Values from experiment

[experimental] Sc2Gd3S7 (Y5S7 type): monoclinic angle β = 104.9 °
[experimental] Se (α, monoclinic): monoclinic angle β = 90.82 °